Task: give the experimental result for Na0.375Bi0.375Sr0.25TiO3 (ceramic, perovskite, relaxor, diffuse transition, permittivity maximum).
Answer: ferroelectric Curie temperature 210 °C

Q: What ferroelectric Curie temperature has been measured for K0.44Na0.52Li0.04Nb0.84Ta0.10Sb0.06O3 (ceramic, [001]-textured ceramic)?
A: 253 °C.